Q: What activation energy of diffusion has been measured for Fe (austenite, carbon in austenite, for C, 1173 to 1573 K)?
A: 1.5177 eV.